## Al (293 K)
Measured results
heat capacity: 25.32 J/(mol K)

## Tm (hexagonal)
Measured results
heat capacity: 27.03 J/(mol K)

## Pb (moderate temperatures, up to 400 F)
Measured results
heat capacity: 26 J/(mol K)

## Au (298 K)
Measured results
heat capacity: 25.5 J/(mol K)

## W
Measured results
heat capacity: 25.8 J/(mol K)

## SiC (293 K)
Measured results
heat capacity: 30 J/(mol K)

## SiC (ceramic, pressureless sintered, SiC > 98%)
Measured results
heat capacity: 32 J/(mol K)

## CaCO3
Measured results
heat capacity: 85.6 J/(mol K)

## BaCl2 (297.11 K)
Measured results
heat capacity: 75.09 J/(mol K)

## RbI (Fm-3m, B1, 298.15 K)
Measured results
heat capacity: 52.5 J/(mol K)

## Al (298 K)
Measured results
heat capacity: 24.392 J/(mol K)

## NbC0.83 (carbon-vacancy ordered state, 298.18 K)
Measured results
heat capacity: 34.38 J/(mol K)

## P (α-white, 298 K)
Measured results
heat capacity: 23.8 J/(mol K)

## YbCl2 (298 K)
Measured results
heat capacity: 82.9 J/(mol K)

## Au (300 K)
Measured results
heat capacity: 24.6 J/(mol K)

## ZnF2 (298.15 K)
Measured results
heat capacity: 65.65 J/(mol K)

## InAs (300 K)
Measured results
heat capacity: 47.4 J/(mol K)

## Sb (rhombohedral, 298 K)
Measured results
heat capacity: 25.9 J/(mol K)

## LiCl (Fm-3m, rock-salt, 298 K)
Measured results
heat capacity: 51 J/(mol K)

## Al2(SO4)3(H2O)6 (powder, 296.1 K)
Measured results
heat capacity: 491.8 J/(mol K)

## Hf (293 K)
Measured results
heat capacity: 25.4 J/(mol K)

## Nb4AlC3 (ceramic, 298 K)
Measured results
heat capacity: 158 J/(mol K)

## TiBr3 (298 K)
Measured results
heat capacity: 101.7 J/(mol K)

## CrN (approximate value, 294 K)
Measured results
heat capacity: 47 J/(mol K)

## Mn
Measured results
heat capacity: 27.15 J/(mol K)

## ZnS
Measured results
heat capacity: 45 J/(mol K)

## MnO2 (273 K)
Measured results
heat capacity: 52.78 J/(mol K)

## NiTe (298 K)
Measured results
heat capacity: 52.6 J/(mol K)

## AsS (realgar (β), 298 K)
Measured results
heat capacity: 47.02 J/(mol K)

## TaN (298.15 K)
Measured results
heat capacity: 41.9 J/(mol K)

## Ag (293 to 373 K)
Measured results
heat capacity: 27 J/(mol K)

## SiO2 (quartz, mean over 0 to 100 C, 273 to 373 K)
Measured results
heat capacity: 48 J/(mol K)